Reported measurements

formula & method & refractive index \\
\hline
Al2O3 (R-3c, at 5580 nm, sapphire) & experiment & 1.59 \\
MgB4O7(H2O)9 (at 589 nm, in the basal plane) & experiment & 1.485 \\
Mn5(VO4)2(OH)4 (at 589 nm, least principal value) & experiment & 1.803 \\
CaF2 (polycrystal, at 486 nm, hot-pressed, 99.998% dense, 297 K) & experiment & 1.437 \\
Al0.48In0.52As (at 1550 nm) & experiment & 3.21 \\
NaH2PO4(H2O)1 (at 671 nm, least principal value) & experiment & 1.4527 \\
CsH2PO4 (at 589 nm, greatest principal value) & experiment & 1.524 \\
Be2SiO4 (at 589 nm, phenacite, in the basal plane) & experiment & 1.65 \\
Au (film, at 700 nm) & experiment & 0.131 \\
MnSO4(H2O)5 (at 589 nm, least principal value, 298 K) & experiment & 1.495 \\
KClO4 (at 486 nm, orthorhombic, least principal value) & experiment & 1.4774 \\
Ce2(MoO4)3 (at 667 nm, tetragonal, in the basal plane) & experiment & 2.0185 \\
Ba6Ca6Mg(CO3)13 (R-3, at 589 nm, benstonite, along c) & experiment & 1.527 \\
MnAl2(SO4)4(H2O)22 (at 589 nm, apjohnite, middle principal value) & experiment & 1.482 \\
KAl2(AlSi3O10)(OH)2 (at 589 nm, muscovite, single listed value) & experiment & 1.6 \\
MgF2 (film, visible region) & experiment & 1.4 \\
CuSO4(H2O)5 (visible light, greatest principal value) & experiment & 1.552 \\
MgAl2O4 (Fd-3m, spinel, electronic long-wavelength limit, extrapolated from dispersion) & experiment & 1.701 \\
(Zr(SO4)2)2(H2O)3 (at 589 nm, monoclinic, greatest principal value) & experiment & 1.651 \\
CaSO4(Na2SO4)2(H2O)2 (at 589 nm, greatest principal value) & experiment & 1.51 \\
SrF2 (at 546 nm, 288 K) & experiment & 1.4392 \\
ZnTe (at 3410 nm) & experiment & 2.7 \\
Ba2NaNb5O15 (at 633 nm, mm2, greatest principal value) & experiment & 2.326 \\
Ge2Sb2Te5 (amorphous, film, at 650 nm) & experiment & 4.2 \\
ZnS (Ag-activated scintillator) & experiment & 2.36 \\
Mg2Al4Si5O18 (at 589 nm, cordierite, middle principal value) & experiment & 1.543 \\
(UO2)3(AsO4)2(H2O)12 (at 589 nm, trögerite, uniaxial sample, along c) & experiment & 1.58 \\
AgI (film, mid-infrared coating material) & experiment & 2.1 \\
Na2Ca5(SO4)6(H2O) (at 589 nm, least principal value) & experiment & 1.556 \\
KAlSi3O8 (at 589 nm, microcline, greatest principal value) & experiment & 1.521 \\
SiO2 (at 589 nm, low-temperature cristobalite, mean index) & experiment & 1.485 \\
CsCl (at 2000 nm, cubic, 298 K) & experiment & 1.62 \\